Reported measurements

According to lab measurements, Si (double-negative charge state, electron irradiated, for divacancy) has a defect level below the conduction band of 0.23 eV. In the laboratory, C (diamond, donor, substitutional, for P) shows a defect level below the conduction band of 0.6 eV. According to lab measurements, Si (donor, approximate value, for P) has a defect level below the conduction band of 0.05 eV. According to lab measurements, Ge (donor ionization energy, for Sb) has a defect level below the conduction band of 0.01 eV. In the laboratory, GaAs (donor, for Ge) shows a defect level below the conduction band of 0.00591 eV. According to lab measurements, Si (interstitial Fe-substitutional Pd pair, assignment assumed, for Fe-Pd pair) has a defect level below the conduction band of 0.32 eV. According to lab measurements, Si (donor, paramagnetic charge state, optical threshold, for S pair) has a defect level below the conduction band of 0.37 eV. In the laboratory, GaAs (upper, near-midgap donor level of double donor, for As antisite (As on Ga site)) shows a defect level below the conduction band of 0.7 eV.